Researchers measured LiAlSiO4 (R-3, at 589 nm, eucryptite, along c) and found that its refractive index is 1.586.
When PbCl2 (at 589 nm, single value for anisotropic crystal) is measured, the refractive index is 2.22.